| compound | resistivity [μΩ cm], measured |
|---|---|
| Li (electrical conductivity, 293 K) | 9.09 |
| Fe (bulk metal standard value, 293 K) | 9.72 |
| Sn (β (white tin), 473 K) | 20 |
| Au (800 K) | 6.81 |
| Be (hexagonal, along c, 273 K) | 3.58 |
| Cu (300 K) | 1.73 |
| TiC (296 K) | 173 |
| WC (hexagonal) | 19.2 |
| V3N (hexagonal) | 123 |
| Ir (773 K) | 15.1 |
| Os (298 K) | 10.6 |
| SN (polythiazyl (SN)x, along perpendicular to b, 300 K) | 25000 |
| Mo (273 K) | 4.77 |
| NbC (298 K) | 35 |
| Ni0.488Fe0.512 (50% Ni by weight) | 35 |
| YGe2 (298 K) | 98 |